- UBe12.94Cu0.06 (as cast): unit cell (measured) a = 10.259 Å
- CeP3O9(H2O)3 (P-6): unit cell (measured) a = 6.77 Å, c = 6.079 Å
- Cu2Mo6S8 (rhombohedral Chevrel phase): unit cell (measured) a = 9.605 Å, c = 10.225 Å
- Ti (α, hcp): unit cell (measured) a = 2.95 Å
- PbSO3 (powder, orthorhombic): unit cell (measured) a = 7.925 Å, b = 5.485 Å, c = 6.816 Å
- RuAsS (arsenopyrite type, 298 K): unit cell (measured) a = 5.945 Å
- Zr(HPO4)2(H2O) (α-ZrP, monoclinic layered): unit cell (measured) c = 16.284 Å
- Ba0.29Sr0.71Nb2O6 (monoclinic): unit cell (measured) a = 10.997 Å, b = 7.751 Å, c = 5.666 Å
- Pb6Sb6S14(S3) (moeloite, orthorhombic): unit cell (measured) a = 15.328 Å, b = 4.04 Å, c = 23.054 Å
- SiO2 (coesite, undoped, about 32 ppmw H2O, 298 K): unit cell (measured) a = 7.146 Å, b = 12.392 Å, c = 7.178 Å
- La0.6Ba0.4Fe0.2Mn0.8O3 (R-3c, powder, rhombohedral perovskite): unit cell (measured) a = 5.533 Å, c = 13.575 Å
- DyCu4Al (P6/mmm, CaCu5 type): unit cell (measured) a = 5.064 Å, c = 4.152 Å
- TiS (NiAs type): unit cell (measured) a = 3.31 Å
- Fe3(PO4)2(H2O)8 (vivianite): unit cell (measured) a = 10.08 Å, b = 13.43 Å, c = 4.7 Å
- ErFeO3 (Pbnm setting): unit cell (measured) a = 5.263 Å, b = 5.582 Å, c = 7.591 Å
- CsO2 (powder, tetragonal): unit cell (measured) a = 6.28 Å
- YbSe (Fm-3m): unit cell (measured) a = 5.934 Å
- ZnMnO3 (trigonal): unit cell (measured) a = 4.965 Å, c = 13.8 Å
- PbBi2S4 (orthorhombic): unit cell (measured) a = 11.789 Å, b = 4.088 Å, c = 14.572 Å
- FeYb4S7 (Y5S7 type): unit cell (measured) a = 12.448 Å, b = 3.732 Å, c = 11.279 Å
- AgPbSb3S6 (andorite VI (senandorite), orthorhombic): unit cell (measured) c = 25.622 Å
- LaS2 (high-temperature orthorhombic): unit cell (measured) a = 8.13 Å, b = 16.34 Å, c = 4.14 Å
- PdP0.67S1.33 (Pa-3, pyrite): unit cell (measured) a = 5.844 Å
- K2CaU6O20(H2O)9 (agrinierite): unit cell (measured) a = 14.04 Å, b = 24.07 Å, c = 14.13 Å
- Mg6Al2(OH)16CO3(H2O)4 (hydrotalcite): unit cell (measured) a = 3.054 Å
- Pb9Sb22S42 (zinkenite, hexagonal): unit cell (measured) a = 44.24 Å
- Cd2Re2O7 (Fd-3m, pyrochlore): unit cell (measured) a = 10.219 Å
- LaMnO3 (orthorhombic perovskite): unit cell (measured) a = 5.532 Å, b = 5.742 Å
- Al2SiO5 (kyanite): unit cell (measured) a = 7.119 Å, b = 7.847 Å, c = 5.572 Å
- Al5Sb3O14(OH)2 (bahianite): unit cell (measured) a = 9.406 Å, b = 11.541 Å, c = 4.41 Å
- BN (hexagonal): unit cell (measured) a = 2.509 Å, c = 6.674 Å
- Cu2MnGeSe4 (orthorhombic): unit cell (measured) c = 6.557 Å